{"formula": "CsMnF3 (easy-plane anisotropy)", "source": "measured", "magnetic order": "antiferromagnetic"}
{"formula": "CeMgZn2 (polycrystal)", "source": "measured", "magnetic order": "antiferromagnetic"}
{"formula": "FeOF (tetragonal)", "source": "measured", "magnetic order": "antiferromagnetic"}
{"formula": "TmVO3 (perovskite, canted)", "source": "measured", "magnetic order": "antiferromagnetic"}
{"formula": "NdCd (Pm-3m, CsCl type, sample with excess rare earth)", "source": "measured", "magnetic order": "ferromagnetic"}
{"formula": "DyFeO3 (Pnma, distorted perovskite)", "source": "measured", "magnetic order": "antiferromagnetic"}
{"formula": "FeSO4 (γ)", "source": "measured", "magnetic order": "ferromagnetic"}
{"formula": "La4Ni3O8 (I4/mmm)", "source": "measured", "magnetic order": "antiferromagnetic"}
{"formula": "Ca2FeReO6 (polycrystal, monoclinic distorted double perovskite)", "source": "measured", "magnetic order": "ferrimagnetic"}
{"formula": "Tb(Ni0.8Co0.2)2B2C", "source": "measured", "magnetic order": "antiferromagnetic"}
{"formula": "NdPdSb (hexagonal)", "source": "measured", "magnetic order": "antiferromagnetic"}
{"formula": "RbMnCl3", "source": "measured", "magnetic order": "antiferromagnetic"}
{"formula": "YFeO3 (orthoferrite, distorted perovskite, canted, weakly magnetic)", "source": "measured", "magnetic order": "antiferromagnetic"}
{"formula": "EuZn2Sb2", "source": "measured", "magnetic order": "antiferromagnetic"}
{"formula": "Fe0.66Ti0.34", "source": "measured", "magnetic order": "antiferromagnetic"}
{"formula": "Ho2PdSi3", "source": "measured", "magnetic order": "antiferromagnetic"}
{"formula": "PrSn3 (Pm-3m, Cu3Au type, Type I)", "source": "measured", "magnetic order": "antiferromagnetic"}
{"formula": "TbPtSn", "source": "measured", "magnetic order": "antiferromagnetic"}
{"formula": "(NH4)2IrCl6 (Fm-3m, K2PtCl6 type)", "source": "measured", "magnetic order": "antiferromagnetic"}
{"formula": "La0.5Sr0.5MnO3 (A-type, metallic)", "source": "measured", "magnetic order": "antiferromagnetic"}
{"formula": "DyFeO3 (orthorhombic distorted perovskite, Fe spins slightly canted, weak ferromagnetism)", "source": "measured", "magnetic order": "antiferromagnetic"}
{"formula": "CuSO4 (CuSO4 type)", "source": "measured", "magnetic order": "antiferromagnetic"}
{"formula": "MnS (film, γ, chemical bath deposited)", "source": "measured", "magnetic order": "antiferromagnetic"}
{"formula": "La1.36Sr1.64Mn2O7", "source": "measured", "magnetic order": "ferromagnetic"}